Reported measurements

When Al2O3 (sapphire, liquid metal, ultrapure Ni (<15 ppm impurities), corrected to 1500 C, with Ni, 1773 K) is measured, the work of adhesion is 1.08 J/m². Researchers measured SiC (ceramic, liquid metal, carburated reaction-bonded SiC, with Ag, 1283 K) and found that its work of adhesion is 0.232 J/m². Researchers measured TiC (ceramic, liquid metal, reactive wetting, after 120 min in argon, with Al0.904Cu0.096, 1273 K) and found that its work of adhesion is 1.546 J/m². Researchers measured Al2O3 (R-3c, α, solid gamma-Fe, hydrogen atmosphere, high temperature, with Fe) and found that its work of adhesion is 0.8 J/m². When C (graphite, liquid metal, with Sb, 1173 K) is measured, the work of adhesion is 0.08 J/m². Researchers measured C (Fd-3m, diamond, liquid metal, with Sb, 1273 K) and found that its work of adhesion is 0.18 J/m². When Al2O3 (a-Al2O3, liquid metal, with Ag) is measured, the work of adhesion is 0.323 J/m². Researchers measured SiO2 (liquid metal, in ultrahigh vacuum, with Ga, 303 K) and found that its work of adhesion is 0.261 J/m².